Measured properties

Cu0.7Zn0.3 (polycrystal, 70-30 brass) | lab-measured | Young's modulus 100 GPa
Dy (hexagonal, 298 K) | lab-measured | Young's modulus 63.2 GPa
W (polycrystal, drawn wire, 300 K) | lab-measured | Young's modulus 386 GPa
Ti (polycrystal, commercially pure, annealed sheet) | lab-measured | Young's modulus 103 GPa
SiC (α) | lab-measured | Young's modulus 427 GPa
C (amorphous, film, ta-C, tetrahedral amorphous carbon, 88% sp3, hydrogen-free) | lab-measured | Young's modulus 757 GPa
AlN (ceramic, hot pressed without additives, near theoretical density) | lab-measured | Young's modulus 323 GPa
MgAl2O4 (ceramic, spinel, 1473 K) | lab-measured | Young's modulus 172 GPa
SiO2 (amorphous, bulk reference value) | lab-measured | Young's modulus 73 GPa
MoSi2 (tetragonal) | lab-measured | Young's modulus 440 GPa
Cd | lab-measured | Young's modulus 50.2 GPa
W2C (293 K) | lab-measured | Young's modulus 419.72 GPa
B (fiber, 298 K) | lab-measured | Young's modulus 352 GPa
B (fiber) | lab-measured | Young's modulus 400 GPa
MgO (Fm-3m, rocksalt) | lab-measured | Young's modulus 270 GPa
Al2O3 (R-3c, sapphire) | lab-measured | Young's modulus 490 GPa